By experiment, one obtains for Pb0.96La0.04Zr0.48Ti0.52O3 (ceramic, tetragonal perovskite, doped 0.5 at% Gd2O3) a unit cell of a = 4.06 Å, c = 4.16 Å.
Measurements on NiO (Fm-3m, NaCl type) yield a unit cell of a = 4.18 Å.
By experiment, one obtains for PbCr2Se4 (hexagonal) a unit cell of a = 22.34 Å.
Measurements on Cd(OH)2 (P-3m1, brucite type) yield a unit cell of a = 3.5 Å.
By experiment, one obtains for Pu (Im-3m, ε, bcc, above 483 C) a unit cell of a = 3.63 Å.
Measurements on K2AgI3 yield a unit cell of a = 10.01 Å, b = 4.78 Å, c = 19.32 Å.
By experiment, one obtains for Pb3K2(P2O7)2 (orthorhombic) a unit cell of a = 17.76 Å, b = 9.28 Å, c = 8.6 Å.
Measurements on K3AlAs2 (triclinic) yield a unit cell of a = 9.06 Å, b = 12.16 Å, c = 15.57 Å.
Measurements on Ni0.7Co0.3O (pseudocubic chemical cell, antiferromagnetic phase, 4.2 K) yield a unit cell of a = 4.2 Å.
By experiment, one obtains for MgLiAs a unit cell of a = 6.21 Å.
Measurements on Mn4N (L'1) yield a unit cell of a = 3.85 Å.
By experiment, one obtains for Sm9.33(SiO4)6O2 (P63/m, powder, apatite) a unit cell of a = 9.49 Å, c = 6.95 Å.
Measurements on Cs2GeCl6 (cubic) yield a unit cell of a = 10.2 Å.
Measurements on Sb2Ti (I4/mcm, CuAl2 type) yield a unit cell of a = 6.67 Å, c = 5.82 Å.
By experiment, one obtains for Fe3Ge (Pm-3m, cubic L1_2 (ε1)) a unit cell of a = 3.66 Å.
By experiment, one obtains for Co(IO3)2 (P6322) a unit cell of a = 10.96 Å, c = 5.08 Å.